Q: What heat capacity has been measured for YF3 (298 K)?
A: 86.9 J/(mol K).

Task: give the experimental result for Fe.
Answer: heat capacity 26.64 J/(mol K)

Task: give the experimental result for MnF3 (C2/c, 298 K).
Answer: heat capacity 91.2 J/(mol K)

Q: What heat capacity has been measured for FeSe2 (298 K)?
A: 72.9 J/(mol K).

Q: What heat capacity has been measured for Tl2O3 (298.15 K)?
A: 105.4 J/(mol K).

Task: give the experimental result for NaClO4 (298 K).
Answer: heat capacity 111.3 J/(mol K)

Task: give the experimental result for Pt (Fm-3m, fcc).
Answer: heat capacity 26.22 J/(mol K)

Q: What heat capacity has been measured for Sc (298 K)?
A: 25.6 J/(mol K).

Q: What heat capacity has been measured for As (α, grey metallic, 298.15 K)?
A: 24.6 J/(mol K).

Task: give the experimental result for SiO2 (low quartz (α-quartz), 298 K).
Answer: heat capacity 44.59 J/(mol K)

Q: What heat capacity has been measured for Cu2SnS3 (300 K)?
A: 151 J/(mol K).

Task: give the experimental result for Fe (Im-3m, bcc, 273 to 373 K).
Answer: heat capacity 25.5 J/(mol K)

Q: What heat capacity has been measured for Fe (293 K)?
A: 24.86 J/(mol K).

Q: What heat capacity has been measured for AgI (291 K)?
A: 50 J/(mol K).

Q: What heat capacity has been measured for Fe (polycrystal, ingot iron, 99.9% plus, 273 to 373 K)?
A: 25.2 J/(mol K).

Task: give the experimental result for TiC0.99 (300 K).
Answer: heat capacity 33.85 J/(mol K)